Ca(N3)2 (orthorhombic) | measured | formation enthalpy 14 kJ/mol